{"formula": "Mo (drawn)", "source": "measured", "thermal conductivity [W/(cm K)]": 1.46}
{"formula": "MgSnO3 (bulk density 5.18 g/cm3, water absorption 0.26%, 317.3 K)", "source": "measured", "thermal conductivity [W/(cm K)]": 0.0761}
{"formula": "LiH (475.2 K)", "source": "measured", "thermal conductivity [W/(cm K)]": 0.0962}
{"formula": "C (Fd-3m, diamond, isotopically enriched, 99.9% 12C, HPHT, 298 K)", "source": "measured", "thermal conductivity [W/(cm K)]": 33.2}
{"formula": "BN (F-43m, zincblende)", "source": "measured", "thermal conductivity [W/(cm K)]": 7.4}
{"formula": "SiC (mixed 6H and 15R, p-type, heavily doped, impurity 4e19 per cm3, in the basal plane, 300 K)", "source": "measured", "thermal conductivity [W/(cm K)]": 1.35}
{"formula": "Al2O3 (sapphire, 300 K)", "source": "measured", "thermal conductivity [W/(cm K)]": 0.35}
{"formula": "Ce (Fm-3m, fcc, 293 K)", "source": "measured", "thermal conductivity [W/(cm K)]": 0.11}
{"formula": "Cu (973 K)", "source": "measured", "thermal conductivity [W/(cm K)]": 3.6}
{"formula": "NaCl (rock salt, 83.2 K)", "source": "measured", "thermal conductivity [W/(cm K)]": 0.266}
{"formula": "Ag (900 K)", "source": "measured", "thermal conductivity [W/(cm K)]": 3.82}
{"formula": "LiF (lattice part, isotopically pure 7Li, 273 K)", "source": "measured", "thermal conductivity [W/(cm K)]": 0.1}
{"formula": "Au (soft, 293 K)", "source": "measured", "thermal conductivity [W/(cm K)]": 3.1}
{"formula": "ZnSO4(H2O)7 (0.25 wt% FeSO4·7H2O impurity, third cooling run, 19.6 K)", "source": "measured", "thermal conductivity [W/(cm K)]": 0.28}
{"formula": "BN (ceramic)", "source": "measured", "thermal conductivity [W/(cm K)]": 0.57}
{"formula": "Y3Al5O12 (Nd-doped, 4.2e19 per cm3, 187 K)", "source": "measured", "thermal conductivity [W/(cm K)]": 0.181}